Laboratory data

Task: give the experimental result for CaAl2Si2O8 (at 589 nm, anorthite).
Answer: birefringence 0.012

Q: What birefringence has been measured for CaSn(BO3)2 (R-3, nordenskioldine)?
A: 0.118.

Q: What birefringence has been measured for LiNa5Mo9O30 (at 450.2 nm)?
A: 0.2545.

Task: give the experimental result for Al2SiO5 (at 589 nm, kyanite).
Answer: birefringence 0.017

Task: give the experimental result for K2Ca4Be4Al2Si24O60(H2O) (at 589 nm, milarite).
Answer: birefringence 0.003

Task: give the experimental result for CaTiSiO5 (sphene).
Answer: birefringence 0.15

Q: What birefringence has been measured for CaAl2(Al2Si2O10)(OH)2 (at 589 nm, margarite)?
A: 0.013.

Task: give the experimental result for TiO2 (P42/mnm, rutile, green light, optically positive).
Answer: birefringence 0.31

Task: give the experimental result for Cr2(PO4)2(H2O) (at 589 nm).
Answer: birefringence 0.03

Q: What birefringence has been measured for Na8Sn5O2S12(H2O)32 (at 589 nm)?
A: 0.024.